Measured properties

NH2OH (solid, for N-O) was studied experimentally, and its bond length equals 1.47 Å.

As measured, Ba2CuF6 (shortest bond of Jahn-Teller distorted octahedron, for Cu-F) is found to have a bond length of 1.85 Å.

As measured, In2O3 (Ia-3, C-type rare-earth oxide (bixbyite), In site 1, all bonds equal, for In-O) is found to have a bond length of 2.18 Å.

UGe2 (for U-U) was studied experimentally, and its bond length equals 3.85 Å.

Nd0.5Sr0.5MnO3 (Imma, powder, orthorhombic perovskite, for Mn-O, 298 K) was studied experimentally, and its bond length equals 1.927 Å.

Nb3Cl8 (mean, face-capping inner Cl, for Nb-Cl) was studied experimentally, and its bond length equals 2.462 Å.

As measured, ErMoB3 (P21/m, for Er-B) is found to have a bond length of 2.6 Å.

As measured, Ni80P20 (amorphous, mean first-neighbour distance, for P-Ni) is found to have a bond length of 2.28 Å.